Values from experiment

According to lab measurements, Nd (P63/mmc, dhcp, 298 K) has a heat capacity of 27.5 J/(mol K).
According to lab measurements, Na2O2 (298 K) has a heat capacity of 89.39 J/(mol K).
In the laboratory, Pt (mean over 0 to 100 C, 273 to 373 K) shows a heat capacity of 25.4 J/(mol K).
In the laboratory, NiSO4(H2O)6 (blue) shows a heat capacity of 340 J/(mol K).
In the laboratory, Mg2SiO4 (beta, 300 K) shows a heat capacity of 110.8 J/(mol K).
In the laboratory, LaCrO3 (perovskite, 300 K) shows a heat capacity of 110.53 J/(mol K).
According to lab measurements, ZrF4 (298 K) has a heat capacity of 103.4 J/(mol K).
According to lab measurements, MgO (291 K) has a heat capacity of 38.8 J/(mol K).
In the laboratory, SiO2 (amorphous, glass, 311 K) shows a heat capacity of 45.3 J/(mol K).
According to lab measurements, CoS (mean over 0-100 C, 273 to 373 K) has a heat capacity of 47.64 J/(mol K).
In the laboratory, CaSO4(H2O)2 (gypsum, mean over 0 to 100 C, 273 to 373 K) shows a heat capacity of 190 J/(mol K).
In the laboratory, Sn (gray, 298 K) shows a heat capacity of 25.77 J/(mol K).